Experiment gives Cr (at 1590 nm) a refractive index of 4.13. Experiments find that K1.65(NH4)0.35SO4 (at 589 nm, arcanite, natural taylorite, approximate composition, least principal value) has a refractive index of 1.5008. Experiment gives Bi (at 589.3 nm) a refractive index of 1.9. Experiment gives ZnS (film, at 550 nm) a refractive index of 2.36. Experiments find that CaMoO4 (at 589 nm, powellite, in the basal plane) has a refractive index of 1.967. Experiment gives CaMnSiO4 (at 589 nm, glaucochroite, least principal value) a refractive index of 1.699. Experiment gives Al2Si2O5(OH)4 (at 589 nm, dickite, natural mineral, slight Mg and Na content, greatest principal value) a refractive index of 1.567. Experiment gives AlPO4(H2O)2 (at 589 nm, variscite, least principal value, 298 K) a refractive index of 1.56. Experiments find that LiIO3 (in the basal plane) has a refractive index of 1.8567. Experiment gives Ca3Fe2Si3O12 (at 589 nm, demantoid garnet, natural gem) a refractive index of 1.88. Experiment gives Pb5(VO4)3Cl (vanadinite, red light, in the basal plane) a refractive index of 2.354. Experiment gives CsI (film, at 550 nm) a refractive index of 1.787. Experiment gives NaCaAlF6(H2O) (at 589 nm, middle principal value) a refractive index of 1.413. Experiment gives NaFePO4 (Pnma, at 589 nm, maricite, natural mineral, least principal value) a refractive index of 1.676. Experiment gives CuBr (cubic) a refractive index of 2.12. Experiment gives MgAlBO4 (at 589 nm, sinhalite, natural, Sri Lanka, least principal value) a refractive index of 1.669.